Values from experiment

formula & method & cohesive energy [kJ/mol] \\
\hline
Ca (sublimation enthalpy, standard state) & experiment & 177 \\
Y (atomisation enthalpy at 298.15 K, 298.15 K) & experiment & 423 \\
Au (heat of sublimation at 0 K, 0 K) & experiment & 368 \\
Sb (heat of atomization) & experiment & 262 \\
Zr (sublimation enthalpy at 298 K, 298 K) & experiment & 610 \\
K (standard sublimation enthalpy at 298 K, 298 K) & experiment & 90 \\
Cd (hcp, standard enthalpy of atomisation, 298 K) & experiment & 112 \\
Th (enthalpy of atomisation) & experiment & 598 \\
Re (enthalpy of atomisation at 298.15 K, 298 K) & experiment & 778 \\
Pd (atomisation enthalpy at 298 K from standard-state element, 298 K) & experiment & 376.6 \\
Ni (sublimation enthalpy at 298 K, 298 K) & experiment & 429.6 \\
LaAs & experiment & 1039 \\
Gd & experiment & 400 \\
Mn (heat of atomization at 298 K, 298 K) & experiment & 281 \\
Cd (standard enthalpy of atomisation) & experiment & 111.8 \\
Nb (sublimation enthalpy) & experiment & 753 \\
Cs (standard sublimation enthalpy, 298 K) & experiment & 76.5 \\
Mg (enthalpy of formation of monatomic vapour) & experiment & 146.4 \\
Mg (standard enthalpy of atomization, not 0 K) & experiment & 146.4 \\
As (enthalpy of atomisation at 298 K, from standard state, 298 K) & experiment & 302.5 \\
Pb (heat of sublimation at 25 C, 298 K) & experiment & 196.4 \\
Cu (enthalpy of atomization at 298.15 K, 298.15 K) & experiment & 338.3 \\
CaO (atomization enthalpy from thermochemical formation enthalpies) & experiment & 1062.1 \\
U (standard enthalpy of atomization) & experiment & 533 \\
Fe (standard enthalpy of atomization) & experiment & 406 \\
W (Im-3m, bcc, enthalpy of atomisation) & experiment & 851 \\
Cs (standard enthalpy of atomisation at 298 K, 298 K) & experiment & 78 \\
Cu (enthalpy of atomisation at 298 K, from standard state, 298 K) & experiment & 337.6 \\
Os (enthalpy of atomisation at 298.15 K, 298.15 K) & experiment & 791 \\
V (heat of atomization) & experiment & 502 \\
Ho (sublimation enthalpy at 25 C, 298 K) & experiment & 300.42 \\
Tc (standard atomization enthalpy) & experiment & 648 \\